Cu3AsS4 (lusonite, mineral, 298 K) | measured | density 4.478 g/cm³
PbCu(VO4)(OH) (mottramite) | measured | density 5.9 g/cm³
Cu2CoSnS4 (tetragonal, calculated from lattice parameters) | measured | density 4.577 g/cm³
Cu2MnSiS4 (orthorhombic, calculated from X-ray cell) | measured | density 3.7431 g/cm³